Laboratory data

By experiment, one obtains for Li0.5Fe0.8Cr1.7O4 (spinel) a unit cell of a = 8.29 Å.
Measurements on Na0.5Ce0.5WO4 (I41/a, scheelite) yield a unit cell of a = 5.319 Å, c = 11.59 Å.
By experiment, one obtains for PbMoO4 a unit cell of a = 5.43 Å, c = 12.1 Å.
Measurements on Mn (A12, 293 K) yield a unit cell of a = 8.89 Å.
Measurements on (YS)1.23NbS2 (misfit layer, YS sublattice, Fm2m) yield a unit cell of a = 5.393 Å, b = 5.658 Å, c = 22.284 Å.
By experiment, one obtains for SrWO4 (tetragonal) a unit cell of a = 5.4 Å, c = 11.9 Å.
By experiment, one obtains for Li1.25Mn1.5Ga0.25O4 (Fd-3m, spinel) a unit cell of a = 8.19 Å.
Measurements on FeOOH (high-pressure (HP), InOOH type) yield a unit cell of a = 4.937 Å, b = 4.432 Å, c = 2.994 Å.
By experiment, one obtains for Al2Cu (I4/mcm, C16 type) a unit cell of a = 6.064 Å, c = 4.888 Å.
Measurements on Nb0.3V0.7 (arc-melted, annealed) yield a unit cell of a = 3.12 Å.
By experiment, one obtains for Ca3Li0.27Nb1.77Ga2.96O12 (Ia-3d, garnet, composition is that of the melt) a unit cell of a = 12.541 Å.
By experiment, one obtains for YPO4 (I41/amd, zircon) a unit cell of a = 6.888 Å, c = 6.021 Å.